Band-gap energy
- Zr2Fe: 0 eV
- K2FeGe3Se8: 1.95 eV
- TlFeSe2: 0.68 eV
- UFe4P12: 0.05 eV